Laboratory data

compound	linear thermal expansion coefficient (measured) [10⁻⁶/K]
TiN (298 to 1673 K)	9
Al23O27N5 (ceramic, AlON, 303 to 473 K)	5.8
Y3Al5O12 (Ia-3d, ceramic, garnet, Nd-doped, transparent ceramic)	6.9
La0.90Sr0.10Ga0.65Mg0.15Ni0.20O3 (approximate, oxygen-deficient (O3-delta))	12
Gd (hcp)	6.4
BaMgF4 (along c, 298 K)	20
Bi (273 to 373 K)	12.5
Nb5Si3 (I4/mcm, powder, Cr5B3 type, along a, 293 to 773 K)	7.8
Rh (298 K)	8.6
W (approximate value)	5
BaNdCo1.6Fe0.4O6 (double perovskite, oxygen-deficient (O6-delta), high-temperature range, may include chemical expansion, 623 to 1273 K)	21.9
Al2O3 (ceramic, 99% alumina ceramic, 298 to 1273 K)	8
Pb (chemical lead grade, 298 K)	29.3
LaAlO3 (rhombohedral perovskite, along [001], 300 K)	6.4
SiC (ceramic, sintered, 273 to 1273 K)	4.3
ZnS (standard and multispectral grades, 300 K)	7
Mg2Al4Si5O18 (ceramic, cordierite)	1.8
Mg2SiO4 (forsterite, along b, 300 K)	9.9
Sr8Ga16Ge30 (type-I clathrate, mean over the investigated range above room temperature)	14.1
SiO2 (β-quartz, along c, 873 to 1273 K)	-3.5
SiO2 (quartz, along c, 800 K)	31.4
Al2O3 (R-3c, α, along a, 298 to 1273 K)	8.3
ZnTe (F-43m, zinc blende)	8.36
MgO (ceramic, not stated whether mean up to T, 773 K)	12.8